Pd77.5Ag6Si16.5 (amorphous, using estimated density, 298 K) was studied experimentally, and its Young's modulus equals 85 GPa.